Measured properties

Measurements on ErCoAl (P63/mmc, MgZn2 type) yield a saturation moment per atom of 2.77 μB.
By experiment, one obtains for Tm (hexagonal, net moment, four layers up three down) a saturation moment per atom of 1 μB.
By experiment, one obtains for MgFe2O4 (spinel, extrapolated to 0 K, 0 K) a saturation moment per atom of 0.157 μB.
By experiment, one obtains for Gd1.1Fe9.5Cr2.5 (I4/mmm, polycrystal, ThMn12 type, nominal composition, dominant phase, 298 K) a saturation moment per atom of 0.8107 μB.